{"formula": "NdPO4 (298 K)", "source": "measured", "heat capacity [J/(mol K)]": 104.39}
{"formula": "Sn (Fd-3m, α (grey), 298 K)", "source": "measured", "heat capacity [J/(mol K)]": 25.77}
{"formula": "HgI2 (from polynomial fit to data, 298.15 K)", "source": "measured", "heat capacity [J/(mol K)]": 77.743}
{"formula": "Si (298 K)", "source": "measured", "heat capacity [J/(mol K)]": 19.74}
{"formula": "Zn (298.15 K)", "source": "measured", "heat capacity [J/(mol K)]": 25.39}
{"formula": "Sn (tetragonal)", "source": "measured", "heat capacity [J/(mol K)]": 27.8}
{"formula": "Al2O3 (ceramic, alumina, 300 K)", "source": "measured", "heat capacity [J/(mol K)]": 78}
{"formula": "CdSe (300 K)", "source": "measured", "heat capacity [J/(mol K)]": 49.8}
{"formula": "GdVO3 (298 K)", "source": "measured", "heat capacity [J/(mol K)]": 98.4}
{"formula": "B4C (R-3m, trigonal, 298 K)", "source": "measured", "heat capacity [J/(mol K)]": 52.51}
{"formula": "Pd (fcc, 293 K)", "source": "measured", "heat capacity [J/(mol K)]": 26.1}
{"formula": "Mg(NO3)2(H2O)6", "source": "measured", "heat capacity [J/(mol K)]": 400}
{"formula": "Mg (hexagonal, 293 K)", "source": "measured", "heat capacity [J/(mol K)]": 24.72}
{"formula": "AlO(OH) (Pnma, diaspore, 298 K)", "source": "measured", "heat capacity [J/(mol K)]": 53.3}
{"formula": "Pt (298 K)", "source": "measured", "heat capacity [J/(mol K)]": 26.59}
{"formula": "Rh (293 K)", "source": "measured", "heat capacity [J/(mol K)]": 26.02}